Reported measurements

Researchers measured EuTi2O4 (SrTi2O4 type, Bm2_1b setting) and found that its unit cell is b = 10.1 Å, c = 9.95 Å.
When Ba0.7Sr0.3TiO3 (P4mm, ceramic, tetragonal perovskite) is measured, the unit cell is a = 3.974 Å, c = 3.988 Å.